Experimental results

[experimental] GaN (P63mc, wurtzite, acceptor activation energy, for Mg): defect level above the valence band = 166 meV
[experimental] Si (substitutional acceptor, 0/-, for Ga): defect level above the valence band = 71 meV